composition & method & thermal conductivity [W/(m K)] \\
\hline
Fe (ferrite, 300 K) & experiment & 78.5 \\
Fe (873 K) & experiment & 39.8 \\
Mg2Al4Si5O18 (ceramic, cordierite, density 2.3 g/cm3, not fully dense, 293 K) & experiment & 3.22 \\
SnSe (polycrystal, total, 800 K) & experiment & 0.35 \\
TiO2 (P42/mnm, rutile, 600 K) & experiment & 5 \\
Sn2P2S6 (tensor component 1, along axis 1, 298 K) & experiment & 0.5 \\
Sn (body-centred tetragonal, 293 K) & experiment & 66.9 \\
Bi2Te2.7Se0.3 (polycrystal, total, mean grain size 30 um) & experiment & 1.6 \\
Be (673 K) & experiment & 118.7 \\
PbO (ceramic, not fully dense, bulk density 7.98 g/cm3, 366 K) & experiment & 2.16 \\
Al2O3 (ceramic, 96% purity, 298 K) & experiment & 20 \\
LiNO3(H2O)3 (solid) & experiment & 1.37 \\